{"formula": "HoHg3 (P63/mmc, Ni3Sn type)", "source": "measured", "unit cell": "a = 6.526 Å, c = 4.872 Å"}
{"formula": "GdFe3 (R-3m, PuNi3 type)", "source": "measured", "unit cell": "a = 5.165 Å, c = 24.707 Å"}
{"formula": "LuCo4B4 (P42/nmc, 298 K)", "source": "measured", "unit cell": "a = 4.998 Å, c = 6.947 Å"}
{"formula": "Ni10P3Sn5 (powder, T3, triclinic Ni10P3Sn5 type)", "source": "measured", "unit cell": "a = 6.469 Å"}
{"formula": "Gd (Im-3m, β, above 1264 C)", "source": "measured", "unit cell": "a = 4.07 Å"}
{"formula": "Fe0.840Ni0.160 (powder, α, 1937 angstrom scale, probably kX units, 288 K)", "source": "measured", "unit cell": "a = 2.863 Å"}
{"formula": "Ti0.95Rh0.05 (Im-3m, bcc (βTi))", "source": "measured", "unit cell": "a = 3.264 Å"}
{"formula": "Tm (P63/mmc, hcp, 293 K)", "source": "measured", "unit cell": "a = 3.537 Å, c = 5.562 Å"}
{"formula": "V48Fe12Ti30Cr10 (Im-3m, bcc, nominal composition, 1.9 wt% Laves phase present)", "source": "measured", "unit cell": "a = 3.038 Å"}
{"formula": "PdSn2 (Cf type, low-temperature form)", "source": "measured", "unit cell": "a = 6.55 Å, c = 24.57 Å"}
{"formula": "CrTe (P63/mmc, NiAs type)", "source": "measured", "unit cell": "a = 3.981 Å, c = 6.211 Å"}
{"formula": "SmSF (P4/nmm, powder, PbFCl type)", "source": "measured", "unit cell": "a = 3.87 Å, c = 6.88 Å"}
{"formula": "ZnS (F-43m, sphalerite)", "source": "measured", "unit cell": "a = 5.414 Å"}
{"formula": "LiMnO2 (orthorhombic o-LiMnO2, Pmnm setting, a shortest axis)", "source": "measured", "unit cell": "a = 2.805 Å, b = 5.757 Å, c = 4.572 Å"}
{"formula": "TaCo1.5Ge0.5 (P63/mmc, MgZn2 type)", "source": "measured", "unit cell": "a = 4.875 Å, c = 7.817 Å"}
{"formula": "Na9La(Ge2Se6)2 (monoclinic)", "source": "measured", "unit cell": "a = 7.973 Å, b = 12.335 Å, c = 7.112 Å"}
{"formula": "Tb2Ni2Ga (Mo2NiB2 type)", "source": "measured", "unit cell": "a = 5.369 Å, b = 8.338 Å, c = 4.175 Å"}
{"formula": "Na7Fe4(PO4)(P2O7)4 (P-421c)", "source": "measured", "unit cell": "a = 14.105 Å, c = 6.378 Å"}
{"formula": "Mn0.97V0.03CoSi (TiNiSi type, 298 K)", "source": "measured", "unit cell": "a = 5.889 Å, b = 3.691 Å, c = 6.867 Å"}
{"formula": "Pb2Ga2S5 (orthorhombic)", "source": "measured", "unit cell": "a = 12.407 Å"}
{"formula": "Pd3B (orthorhombic)", "source": "measured", "unit cell": "a = 5.463 Å, b = 7.567 Å, c = 4.852 Å"}
{"formula": "CuInSe2 (I-42d, chalcopyrite, 298 K)", "source": "measured", "unit cell": "a = 5.785 Å, c = 11.56 Å"}
{"formula": "ZnCoMnO4 (Fd-3m, cubic spinel, 298 K)", "source": "measured", "unit cell": "a = 8.25 Å"}
{"formula": "Tb2O2SO4 (powder, orthorhombic)", "source": "measured", "unit cell": "a = 4.162 Å"}
{"formula": "La (Fm-3m, β, fcc A1, phase stable at 330-864 C)", "source": "measured", "unit cell": "a = 5.31 Å"}
{"formula": "CeCo3B2 (P6/mmm, 298 K)", "source": "measured", "unit cell": "c = 3.036 Å"}
{"formula": "Li1.02Mn1.95Co0.02Y0.01Ga0.01O4 (Fd-3m, powder, spinel)", "source": "measured", "unit cell": "a = 8.211 Å"}
{"formula": "Cu2O(SeO3) (P213, form I)", "source": "measured", "unit cell": "a = 8.925 Å"}
{"formula": "CsSnI3 (Pm-3m, cubic perovskite, 478 K)", "source": "measured", "unit cell": "a = 6.206 Å"}
{"formula": "GdAlO3 (P63/mmc, (1,0)-type)", "source": "measured", "unit cell": "a = 3.73 Å, c = 10.51 Å"}
{"formula": "Ta2S (orthorhombic)", "source": "measured", "unit cell": "a = 7.381 Å, b = 5.574 Å, c = 15.195 Å"}
{"formula": "C60 (hcp, 298 K)", "source": "measured", "unit cell": "a = 10.02 Å, c = 16.39 Å"}